Laboratory data

MgF2 (polycrystal, hot-pressed) by measurement -> Knoop hardness 640 kgf/mm²
Al (Fm-3m, (111) face, fcc, along [11-2]) by measurement -> Knoop hardness 18 kgf/mm²
AlN (ceramic, 500 g load, sintered with yttria) by measurement -> Knoop hardness 1200 kgf/mm²
MgAl2O4 (Fd-3m, ceramic, spinel, Al2O3:MgO ratio 1.04) by measurement -> Knoop hardness 1190 kgf/mm²
Al23O27N5 by measurement -> Knoop hardness 1900 kgf/mm²
Al2O3 (R-3c, corundum, 100 g load) by measurement -> Knoop hardness 2100 kgf/mm²
AlN by measurement -> Knoop hardness 1230 kgf/mm²
TiC (HK 50) by measurement -> Knoop hardness 2800 kgf/mm²
ZrC (cubic) by measurement -> Knoop hardness 2090 kgf/mm²
Co (polycrystal, 100 g load, as-received rod, finely twinned) by measurement -> Knoop hardness 279 kgf/mm²
Si3N4 by measurement -> Knoop hardness 3500 kgf/mm²
Cu by measurement -> Knoop hardness 56 kgf/mm²